Reported measurements

Task: give the experimental result for NH4Co(NH3)2(NO2)4.
Answer: refractive index 1.78

Q: What refractive index has been measured for NH4H2PO4 (at 1100 nm)?
A: 1.5.

Q: What refractive index has been measured for H7NH4Ca2(PO4)4(H2O)2 (at 589 nm, greatest principal value)?
A: 1.553.

Q: What refractive index has been measured for ZnO (powder, pigment, visible)?
A: 2.01.

Task: give the experimental result for CaAl2Si4O12(H2O)6 (at 589 nm, chabasite, along c).
Answer: refractive index 1.481

Q: What refractive index has been measured for Ag (at 226 nm, polished)?
A: 1.406.

Q: What refractive index has been measured for HgS (at 600 nm, along c)?
A: 3.2.

Task: give the experimental result for Ca5(SiO4)2F2 (at 589 nm, greatest principal value).
Answer: refractive index 1.608